Values from experiment

formula	melting point (lab-measured) [K]
N2O5 (solid)	314.15
SiBr4 (cubic)	278.6
LaAlO3	2350
HgCl2	555.1
HBr (solid)	185
TiC (at 50 at.% C, from Ti-C phase diagram)	3290
TaC0.88	4273
Al2O3	2315
NaAlSi3O8 (albite, liquidus temperature)	1373
Ta (bcc)	3270
Os	3320
N2O (solid, triple point)	182.39
SnCl2(H2O)2 (monoclinic)	311
CsBr (Pm-3m)	908
Kr (ccp)	116
VC0.75 (Fm-3m, B1 (NaCl))	2921
U (I)	1405
Au	1341
RuSc (Pm-3m, B2)	2473
KSb	883
P (white)	317.3
N2 (solid)	63.5
PCl5	437.7
CdTe	1364
(SeS3N3)2SeCl6	358.6
InBr	548
Rb	312.2
Os (hcp)	3306
XeF6 (solid)	322.5
S (orthorhombic, rapid heating, before transformation to monoclinic)	386
FeCl3 (R-3, BiI3 type)	577
TaBr5 (orthorhombic)	543